Measured properties

Q: What melting point has been measured for Ti2Co (complex fcc, incongruent, peritectic, assessed value)?
A: 1058 °C.

Task: give the experimental result for TaC.
Answer: melting point 3890 °C

Task: give the experimental result for Tl2Ge2Se5 (incongruent).
Answer: melting point 502 °C

Task: give the experimental result for BaHg6 (congruent).
Answer: melting point 410 °C

Task: give the experimental result for VC (Fm-3m, NaCl type).
Answer: melting point 2648 °C

Q: What melting point has been measured for Si(OCN)4?
A: 34.5 °C.

Task: give the experimental result for Rh0.67Mo0.33 (ε (hcp), maximum of ε-phase, composition approximate).
Answer: melting point 2075 °C

Q: What melting point has been measured for HgCl2?
A: 270 °C.